Reported measurements

In the laboratory, Ti0.9322Sn0.0678 (polycrystal, quenched from 1300 C, 298 K) shows a resistivity of 146 μΩ cm.